[measured] Mg1.7Fe0.22SiH0.16O4 (Fd-3m, ringwoodite, hydrous, 1.0 wt% H2O, zero-pressure value from fit): elastic constant C44 = 112.2 GPa
[measured] H2O (ice I, value at 0 C of polynomial fit to measured data, 273 K): elastic constant C44 = 2.819 GPa
[measured] Re (hexagonal, 293 K): elastic constant C44 = 168.5 GPa
[measured] VC0.84 (298 K): elastic constant C44 = 155 GPa
[measured] Tl2Cd2(SO4)3 (P213, I (cubic)): elastic constant C44 = 19.5 GPa
[measured] NH4Br (cubic): elastic constant C44 = 6.85 GPa
[measured] Ga (orthorhombic): elastic constant C44 = 35 GPa
[measured] C (graphite): elastic constant C44 = 4.95 GPa
[measured] Fe (Im-3m, α (bcc), adiabatic, 298 K): elastic constant C44 = 117 GPa
[measured] Al2O3 (α): elastic constant C44 = 147.4 GPa
[measured] SiO2 (α-quartz, 298 K): elastic constant C44 = 57.2 GPa
[measured] Mg2SiO4 (forsterite, 1700 K): elastic constant C44 = 48 GPa
[measured] LiTaO3 (trigonal, constant electric field): elastic constant C44 = 94 GPa
[measured] Pb (fcc, 298 K): elastic constant C44 = 14.4 GPa
[measured] Si (298 K): elastic constant C44 = 75.9 GPa
[measured] GaAs: elastic constant C44 = 59 GPa
[measured] Al (300 K): elastic constant C44 = 28.2 GPa
[measured] MgO (Fm-3m, periclase, 298 K): elastic constant C44 = 148 GPa
[measured] La (Fm-3m, fcc, metastable fcc phase, 298 K): elastic constant C44 = 18 GPa
[measured] Si3N4 (ceramic, β, single-crystal constants from X-ray elastic constants via Kröner model, gas-pressure sintered): elastic constant C44 = 117 GPa
[measured] CuZn (β-brass): elastic constant C44 = 82.4 GPa
[measured] FeSiO3 (ferrosilite (orthorhombic pyroxene), 298 K): elastic constant C44 = 59 GPa
[measured] Mg2SiO4 (forsterite): elastic constant C44 = 67 GPa
[measured] AlSb (298 K): elastic constant C44 = 40.76 GPa
[measured] Ge (adiabatic, 298 K): elastic constant C44 = 66.6 GPa
[measured] Mg2SiO4 (forsterite): elastic constant C44 = 66.8 GPa
[measured] MgAl2O4 (spinel, 300 K): elastic constant C44 = 156.5 GPa
[measured] InSb (200 K): elastic constant C44 = 31.07 GPa
[measured] Pb (adiabatic, 293 K): elastic constant C44 = 14.4 GPa
[measured] LiBr (Fm-3m, NaCl structure, adiabatic, 298 K): elastic constant C44 = 19.3 GPa
[measured] Y3Fe5O12 (cubic, 298 K): elastic constant C44 = 76.6 GPa
[measured] Cu0.9585Ga0.0415: elastic constant C44 = 74.1 GPa